Experimental results

Rb (enthalpy of atomization) | experimental | cohesive energy 0.85 eV per atom
Hg (solid, sublimation energy) | experimental | cohesive energy 0.694 eV per atom
Cs (heat of sublimation to atoms) | experimental | cohesive energy 0.82 eV per atom
UO2 (0 K) | experimental | cohesive energy 7.1657 eV per atom
Al | experimental | cohesive energy 3.24 eV per atom
Ga2S3 | experimental | cohesive energy 3.92 eV per atom
Ce (heat of atomization) | experimental | cohesive energy 4.38 eV per atom
CdCl2 | experimental | cohesive energy 2.53 eV per atom
Fe0.95O (cubic, atomization enthalpy at 298 K, 298 K) | experimental | cohesive energy 4.84 eV per atom
Si (Fd-3m, diamond) | experimental | cohesive energy 4.55 eV per atom
In (sublimation energy) | experimental | cohesive energy 2.6 eV per atom
Np (0 K) | experimental | cohesive energy 4.55 eV per atom
NaCl (Fm-3m, NaCl structure, from measured ionic cohesive energy, ionisation energy and electron affinity) | experimental | cohesive energy 3.15 eV per atom
Fe (0 K) | experimental | cohesive energy 4.11 eV per atom
CsCl | experimental | cohesive energy 3.35 eV per atom
Ag (0 K) | experimental | cohesive energy 2.96 eV per atom